Laboratory data

formula	Néel temperature (measured) [K]
HoH2 (Fm-3m, fluorite type, upper of two transitions)	4.7